Measured properties

C (Fd-3m, (111) face, diamond) | lab-measured | microindentation hardness 100 GPa